Measured properties

According to lab measurements, ZnS (298 K) has a standard entropy of 57.7 J/(mol K).
In the laboratory, PrH2 (cubic, 298 K) shows a standard entropy of 56.8 J/(mol K).
In the laboratory, PuOCl (derived from reaction data, 298 K) shows a standard entropy of 105.6 J/(mol K).
In the laboratory, ZnS (F-43m, sphalerite, 298.15 K) shows a standard entropy of 58.66 J/(mol K).
According to lab measurements, NbO2 (tetragonal, 298 K) has a standard entropy of 54.51 J/(mol K).
According to lab measurements, K2O (cubic, 298.15 K) has a standard entropy of 94.1 J/(mol K).
In the laboratory, MoC (298.15 K) shows a standard entropy of 36.7 J/(mol K).
In the laboratory, SnS2 (P-3m1, hexagonal, 298.15 K) shows a standard entropy of 87.4 J/(mol K).
According to lab measurements, Nb (cubic, 298 K) has a standard entropy of 36 J/(mol K).
According to lab measurements, Cu2SO5 (298 K) has a standard entropy of 157.3 J/(mol K).
According to lab measurements, GeS (298.15 K) has a standard entropy of 71 J/(mol K).
According to lab measurements, PtBr2 (298 K) has a standard entropy of 151 J/(mol K).